Reported measurements

BaH2 (298 K) by measurement -> formation enthalpy -172 kJ/mol
UCl3I (298.15 K) by measurement -> formation enthalpy -898.3 kJ/mol
H2PtCl6(H2O)6 by measurement -> formation enthalpy -2371.1 kJ/mol
ZrO2 (monoclinic, 298 K) by measurement -> formation enthalpy -1094.8 kJ/mol
CuS (covellite, 298.15 K) by measurement -> formation enthalpy -48.575 kJ/mol
CuS (298 K) by measurement -> formation enthalpy -48.5 kJ/mol
MgS (cubic, 298 K) by measurement -> formation enthalpy -347.3 kJ/mol
ZnCl2 (298.15 K) by measurement -> formation enthalpy -415.28 kJ/mol